{"formula": "Na2SnSe3 (orthorhombic, calculated from X-ray cell)", "source": "measured", "density [g/cm³]": 3.86}
{"formula": "PbSiO3 (given as specific gravity)", "source": "measured", "density [g/cm³]": 6.49}